Laboratory data

| compound | Schottky barrier for electrons [eV], lab-measured |
|---|---|
| Si ((111) face, annealed 500 °C 1 h, quenched; inhomogeneous interface, with Al) | 0.78 |
| GaAs (annealed 500 C 30 min, degraded interface, ideality factor 1.25, with PtSi0.9) | 0.69 |
| GaAs (n-type, with CoAl) | 0.76 |
| SiC (P63mc, film, 3.1e+17 carriers per cm³, 4H, n-type epilayer on Si-face, Ti-Au contact, with Ti) | 0.88 |
| CdS (n-type, chemically treated surface, with Au) | 0.66 |
| SiO2 (amorphous, film, effective barrier, wet thermal oxide, no post-metal anneal, before irradiation, with Al) | 3 |
| InP ((100) face, n-type, chemically etched surface, with Al, 300 K) | 0.5 |
| GaAs (film, MOCVD-grown epilayer, with Pt) | 0.95 |
| Si ((100) face, n-type, no interfacial sulfur, with NiSi) | 0.65 |
| ZnO (film, n-type, in the dark, ideality factor 1.78, with Pt, 298 K) | 0.7 |
| CdS (n-type, chemically treated surface, with Au) | 0.68 |
| GaP (n-type, with Au) | 1.3 |
| SiC (P63mc, film, (0001) face, 4H, n-type, silicide formed from Ni at 700 C, with Ni2Si) | 1.6 |
| CdS (in air, interface reacted to Pt sulfide, with Pt) | 1.8 |
| SiO2 (amorphous, film, SiO2 electron affinity taken as 0.9 eV, with Cu) | 4 |
| SiC (4H, n-type epitaxial drift layer, with Ti) | 1.1 |
| SiC (P63mc, (000-1) face, 4H, C face, zero-field barrier, with Ti) | 1.2 |
| SiC (P63mc, (0001) face, 6H, n-type, Si-face, as-deposited contact, with MoSi2) | 1 |
| ZnO ((0001) face, chemically cleaned, air-exposed, with Au) | 0.7 |
| AlAs ((110) face, n-type, atomically clean surface, with Au, 300 K) | 1.2 |
| TiO2 (film, approximate, after annealing at 250 C in air, with Ag) | 0.9 |
| GaAs ((110) face, n-type, chemically etched surface, with Mg, 300 K) | 0.68 |
| AlN (film, with Al) | 1.8 |
| GaAs ((110) face, n-type, atomically clean surface, with Pb, 300 K) | 0.84 |
| PbO (with In, 300 K) | 0.93 |
| Si (n-type Si, contact is silicide formed by reaction of the metal, with W) | 0.65 |
| Si ((100) face, n-type Si, ideality factor 1.02, with PtSi, 298 K) | 0.84 |
| GaSb (n-type; average where reported values spread, with Au, 300 K) | 0.61 |
| Si (reacted at 536 C, with RhSi) | 0.74 |
| GaAs ((110) face, n-type, clean UHV-cleaved surface, after 370 C anneal, with Cr, I-V) | 0.67 |
| In0.1Ga0.9N (film, 6e+17 carriers per cm³, n-type, as-deposited contact, with Ir) | 1.2 |
| InP (n-type, with Ag, 300 K) | 0.47 |